CdTe (at maximum Cd pressure, for In, 873 to 1173 K) by measurement -> diffusion prefactor D0 0.00171 cm²/s
As2Se3 (amorphous, range extends above glass softening temperature, for Ag, 353 to 483 K) by measurement -> diffusion prefactor D0 3 cm²/s
Ge (for P, 873 to 1123 K) by measurement -> diffusion prefactor D0 2.5 cm²/s
Pd (for Pd, 1333 to 1773 K) by measurement -> diffusion prefactor D0 0.205 cm²/s
Fe (for S, 973 to 1173 K) by measurement -> diffusion prefactor D0 34.6 cm²/s
TiSi2 (film, lattice diffusion, for P) by measurement -> diffusion prefactor D0 4e-05 cm²/s
Ag0.883In0.117 (for In, 846 to 1161 K) by measurement -> diffusion prefactor D0 0.566 cm²/s
La (for La, 930 to 1120 K) by measurement -> diffusion prefactor D0 1.5 cm²/s
H2O (P63/mmc, ice Ih, for H) by measurement -> diffusion prefactor D0 15 cm²/s
Cu (fcc, for Zn) by measurement -> diffusion prefactor D0 0.34 cm²/s
NbC0.79 (for Nb, 2500 to 3100 K) by measurement -> diffusion prefactor D0 0.11 cm²/s
Pb (for Hg) by measurement -> diffusion prefactor D0 0.36 cm²/s
SiO2 (quartz, for O, 1273 to 1493 K) by measurement -> diffusion prefactor D0 3.7e-09 cm²/s
Ti (α, for O, 1205 to 1415 K) by measurement -> diffusion prefactor D0 0.778 cm²/s
Ge (Fd-3m, diamond cubic, self-diffusion, for Ge) by measurement -> diffusion prefactor D0 25 cm²/s
Mg2SiO4 (olivine, for Ca, 1473 to 1673 K) by measurement -> diffusion prefactor D0 73 cm²/s
Pd (dilute hydrogen limit, for H) by measurement -> diffusion prefactor D0 0.0053 cm²/s
Pb (polycrystal, for Ag, 473 to 583 K) by measurement -> diffusion prefactor D0 0.064 cm²/s
In0.47Pd0.53 (polycrystal, for Pd, 996 to 1425 K) by measurement -> diffusion prefactor D0 0.6 cm²/s
Ti (β, high dilution, for O) by measurement -> diffusion prefactor D0 0.083 cm²/s
Ag0.864Cd0.136 (for Cd, 795 to 1140 K) by measurement -> diffusion prefactor D0 0.218 cm²/s
U (Im-3m, gamma, for H, 1073 to 1243 K) by measurement -> diffusion prefactor D0 0.0015 cm²/s
Nb (for Zr, 1923 to 2523 K) by measurement -> diffusion prefactor D0 0.85 cm²/s
Au (for Co, 700 to 950 K) by measurement -> diffusion prefactor D0 0.068 cm²/s
KCl (in vacuum, for OH, 670 to 788 K) by measurement -> diffusion prefactor D0 1200 cm²/s
Si (neutral defect component, equilibrium, for Ga) by measurement -> diffusion prefactor D0 0.374 cm²/s
Ni (above the Curie point, best fit to collected data, for H) by measurement -> diffusion prefactor D0 0.00687 cm²/s
Al2O3 (preannealed, in vacuum, for O) by measurement -> diffusion prefactor D0 640000 cm²/s
U (Cmcm, alpha, for H, 663 to 903 K) by measurement -> diffusion prefactor D0 0.0195 cm²/s
Co (polycrystal, γ, for Fe, 1223 to 1643 K) by measurement -> diffusion prefactor D0 0.11 cm²/s
Fe (γ, volume diffusion, 63Ni tracer, for Ni, 1403 to 1453 K) by measurement -> diffusion prefactor D0 0.44 cm²/s
Pt (alloy initially 14.9 at% Ni, for Ni, 1316 to 1674 K) by measurement -> diffusion prefactor D0 0.00078 cm²/s